Values from experiment

Rh2CoSb (tetragonally distorted Heusler) | experimental | Curie temperature 450 K
UFe4P12 (Im-3, filled skutterudite) | experimental | Curie temperature 3.1 K